Measured properties

As measured, Os (5p1/2, for Os) is found to have a core-level binding energy of 58 eV. As measured, KI (2p3/2, charging-corrected, relative to vacuum, for K) is found to have a core-level binding energy of 297.9 eV. CuO (1s, for O) was studied experimentally, and its core-level binding energy equals 529.7 eV. Ca2Mg5Si8O22(OH)2 (tremolite, 2p3/2, for Ca) was studied experimentally, and its core-level binding energy equals 347.5 eV. As measured, ZnO (film, O 1s, thin oxide grown on Zn film, for O) is found to have a core-level binding energy of 530 eV. K2Ru(NO)Cl5 (2p3/2, charging-corrected, relative to vacuum, for K) was studied experimentally, and its core-level binding energy equals 296.1 eV. As measured, Ag (3d3/2, for Ag) is found to have a core-level binding energy of 374.1 eV. As measured, Cu (2p1/2, for Cu) is found to have a core-level binding energy of 953 eV. V2O5 (Pmmn, film, orthorhombic, 1s, for O) was studied experimentally, and its core-level binding energy equals 530 eV. As measured, Tb (4d, unsplit, for Tb) is found to have a core-level binding energy of 148 eV. As measured, Si (powder, cubic, Si 2p, Si-Si component, in unmilled Si/graphite/h-BN powder mixture, for Si) is found to have a core-level binding energy of 98.8 eV. As measured, Pt (O3 (5p3/2), for Pt) is found to have a core-level binding energy of 51 eV.